Experimental results

Measurements on NbO2 (298 K) yield a standard entropy of 53.172 J/(mol K).
By experiment, one obtains for FeS2 (β, cubic) a standard entropy of 53 J/(mol K).
By experiment, one obtains for FeAs2 (loellingite, 298 K) a standard entropy of 80.06 J/(mol K).
Measurements on Zn2TiO4 (spinel, 298.15 K) yield a standard entropy of 143.1 J/(mol K).
By experiment, one obtains for V (bcc, 298 K) a standard entropy of 28.97 J/(mol K).
Measurements on BaCl2 yield a standard entropy of 123.68 J/(mol K).
Measurements on K2Mg(SO4)2(H2O)6 (monoclinic) yield a standard entropy of 536 J/(mol K).
By experiment, one obtains for MgWO4 (298 K) a standard entropy of 101.12 J/(mol K).
By experiment, one obtains for NiF2 a standard entropy of 74 J/(mol K).
Measurements on ZrO2 (monoclinic, 298 K) yield a standard entropy of 50.4 J/(mol K).
By experiment, one obtains for TaSi2 (298 K) a standard entropy of 75.27 J/(mol K).
Measurements on Mn (I-43m, α, 298.15 K) yield a standard entropy of 32.01 J/(mol K).
By experiment, one obtains for BI3 (298 K) a standard entropy of 227 J/(mol K).
Measurements on Na3PO4(H2O)12 (trigonal, 298 K) yield a standard entropy of 660 J/(mol K).
By experiment, one obtains for Ag2Se (298 K) a standard entropy of 163 J/(mol K).
By experiment, one obtains for SrI2 a standard entropy of 159 J/(mol K).
By experiment, one obtains for NaO2 (298 K) a standard entropy of 115.97 J/(mol K).
Measurements on CuCl2 (α, 298.15 K) yield a standard entropy of 108.07 J/(mol K).
Measurements on I2 (298 K) yield a standard entropy of 116.13 J/(mol K).
Measurements on Ca2Al2SiO7(H2O)8 (298 K) yield a standard entropy of 546 J/(mol K).
By experiment, one obtains for AuPb2 (tetragonal, 298 K) a standard entropy of 175.3 J/(mol K).
Measurements on NaAl3Si3O10(OH)2 (paragonite, 298.15 K) yield a standard entropy of 276 J/(mol K).
By experiment, one obtains for Yb (beta, 298 K) a standard entropy of 59.83 J/(mol K).
By experiment, one obtains for CeC2 (tetragonal, 298 K) a standard entropy of 90 J/(mol K).